formula, source, formation enthalpy [kJ/mol]
Cr3C2 (298 K), measured, -94
"TlI (rhomb, 298 K)", measured, -124
"Na2SO4 (Fddd, thenardite, 298 K)", measured, -1390
"DyCl3 (C2/m, β, YCl3 type, 298 K)", measured, -989
HfH1.7 (298 K), measured, -113
Tb2O3, measured, -1870
"FeCl2(H2O)4 (monoclinic, 298 K)", measured, -1550
GaAs, measured, -84
(NH4)2PtCl4 (298 K), measured, -812
Fe3Si (298 K), measured, -94
Na2TiO3 (298 K), measured, -1580
YCl3 (298 K), measured, -982
"TiO2 (Pbca, brookite, 298 K)", measured, -942
Cu2O (298 K), measured, -171
LaNi5 (298 K), measured, -161
"CaCO3 (calcite, 298.15 K)", measured, -1210